- Pb2(UO2)5O6(OH)2(H2O)4 (sayrite): monoclinic angle β (experimental) 117 °
- Na4P2O6(H2O)10 (monoclinic): monoclinic angle β (experimental) 115 °
- Na3Mn3Ti0.25Si8O20(OH)2(H2O)10 (raite): monoclinic angle β (experimental) 100 °
- Pb3Mn(AsO3)2(AsO2(OH)) (trigonite): monoclinic angle β (experimental) 92 °
- K2Cu(SeO4)2(H2O)6 (Tutton's salt): monoclinic angle β (experimental) 103 °
- CaCoSi2O6 (clinopyroxene): monoclinic angle β (experimental) 105 °
- BaGe3O6(OH)2: monoclinic angle β (experimental) 105 °
- PbSiO3 (alamosite): monoclinic angle β (experimental) 113 °